Values from experiment

LaRu2Ge2 (I4/mmm, CeAl2Ga2 type) | lab-measured | unit cell a = 4.288 Å, c = 10.133 Å
FePO4(H2O)3 (koninckite, tetragonal) | lab-measured | unit cell a = 11.95 Å, c = 14.52 Å
LiSnS2 (trigonal) | lab-measured | unit cell a = 3.67 Å
DyAuPb (F-43m, powder, MgAgAs type) | lab-measured | unit cell a = 6.728 Å